Experimental results

By experiment, one obtains for AlSb (for Cu) a diffusion prefactor D0 of 0.003 cm²/s.

Measurements on Ti (polycrystal, beta, high-energy term of two-exponential fit, for V, 1173 to 1818 K) yield a diffusion prefactor D0 of 1.4 cm²/s.

Measurements on Ge (for Ge) yield a diffusion prefactor D0 of 9.3 cm²/s.

Measurements on NiO (for Ni, 1273 to 1673 K) yield a diffusion prefactor D0 of 0.0005 cm²/s.

By experiment, one obtains for C (for Ni, in the basal plane, 813 to 1193 K) a diffusion prefactor D0 of 102 cm²/s.

By experiment, one obtains for Fe (dilute, for Ni, 1184 to 1665 K) a diffusion prefactor D0 of 0.753 cm²/s.

By experiment, one obtains for Zn (P63/mmc, polycrystal, hcp, for Zn, 473 to 688 K) a diffusion prefactor D0 of 0.19 cm²/s.

Measurements on Cd (for Ag, in the basal plane, 478 to 583 K) yield a diffusion prefactor D0 of 0.68 cm²/s.

By experiment, one obtains for Pb (for Pb) a diffusion prefactor D0 of 1.27 cm²/s.

Measurements on Ti (α, for N, 773 to 1098 K) yield a diffusion prefactor D0 of 0.012 cm²/s.

Measurements on Ti (polycrystal, β, low-activation-energy term of two-exponential fit, for Mn, 1203 to 1923 K) yield a diffusion prefactor D0 of 0.0076 cm²/s.

By experiment, one obtains for Fe0.75Pt0.25 (polycrystal, for Pt, 1053 to 1693 K) a diffusion prefactor D0 of 1.17 cm²/s.

Measurements on Nb (Im-3m, bcc, for T) yield a diffusion prefactor D0 of 0.00045 cm²/s.

By experiment, one obtains for Se (for S, along c, 333 to 363 K) a diffusion prefactor D0 of 1.1e-05 cm²/s.

Measurements on Si (Ga2O3 source, for Ga, 1378 to 1633 K) yield a diffusion prefactor D0 of 3.6 cm²/s.

By experiment, one obtains for Cu (for O) a diffusion prefactor D0 of 0.078 cm²/s.

Measurements on InAs (for Zn) yield a diffusion prefactor D0 of 0.0042 cm²/s.

By experiment, one obtains for Al (fcc, self-diffusion, for Al) a diffusion prefactor D0 of 1.7 cm²/s.

By experiment, one obtains for Ni0.97Sn0.03 (polycrystal, chemical interdiffusion, for Sn, 1223 to 1473 K) a diffusion prefactor D0 of 2.3 cm²/s.

By experiment, one obtains for Sn (for Sn, in the basal plane, 425 to 500 K) a diffusion prefactor D0 of 21 cm²/s.

Measurements on NaCl (intrinsic range, for Na) yield a diffusion prefactor D0 of 33 cm²/s.

Measurements on Nb (Im-3m, bcc, for O) yield a diffusion prefactor D0 of 0.0053 cm²/s.

Measurements on Fe (for H) yield a diffusion prefactor D0 of 0.0004 cm²/s.

Measurements on Cu (for Fe, 1005 to 1297 K) yield a diffusion prefactor D0 of 1.3 cm²/s.